{"formula": "CuSiO2(OH)2 (R-3, dioptase, X-ray density from cell)", "source": "measured", "density [g/cm³]": 3.3}